Laboratory data

When CaF2 (precipitated, 291 K) is measured, the formation enthalpy is -290.2 kcal/mol. When Cd(CN)2 (298 K) is measured, the formation enthalpy is 39 kcal/mol. When GeO2 (apparently amorphous form, 298 K) is measured, the formation enthalpy is -128.1 kcal/mol. When HAuCl4(H2O)3 (298.15 K) is measured, the formation enthalpy is -284.9 kcal/mol. When KAlSi2O6 (leucite, 298 K) is measured, the formation enthalpy is -721.7 kcal/mol. When NiSO4 (298 K) is measured, the formation enthalpy is -216 kcal/mol. Researchers measured Zn3N2 (Sc2O3 type, 298 K) and found that its formation enthalpy is -5.3 kcal/mol. Researchers measured VI2 (CdI2 type, 298 K) and found that its formation enthalpy is -63 kcal/mol. When Os2Si3 (298 K) is measured, the formation enthalpy is -49.5 kcal/mol. Researchers measured (UO2)3(PO4)2(H2O)4 (298 K) and found that its formation enthalpy is -1610.7 kcal/mol. Researchers measured LaI3 and found that its formation enthalpy is -166.9 kcal/mol. Researchers measured Zn(NO3)2 and found that its formation enthalpy is -115.1 kcal/mol. Researchers measured CuN3 (298 K) and found that its formation enthalpy is 66.7 kcal/mol. When BaBr2 (298 K) is measured, the formation enthalpy is -180.4 kcal/mol. Researchers measured KBrO3 and found that its formation enthalpy is -84.3 kcal/mol. When PdS (298 K) is measured, the formation enthalpy is -18 kcal/mol.